Laboratory data

formula, source, refractive index
"H6U(UO2SiO4)6(H2O)30 (P21/c, at 589 nm, swamboite, middle principal value)", measured, 1.661
"MgB4O5(OH)4(H2O)7 (at 589 nm, hungchaoite, single value for anisotropic crystal)", measured, 1.485
"CaCO3 (powder, chalk pigment, visible light, single value with no orientation stated)", measured, 1.6
"AlSb (at 2000 nm, 300 K)", measured, 3.3
"Au (film, at 2000 nm, evaporated)", measured, 0.56
"AgCl (at 1200 nm, 293 K)", measured, 2.0158
MgO (at 5000 nm), measured, 1.6
"PbO (at 589 nm, lithargite (biaxial), greatest principal value)", measured, 2.71